{"formula": "Ce3Co11B4 (P6/mmm)", "source": "measured", "magnetic order": "ferrimagnetic"}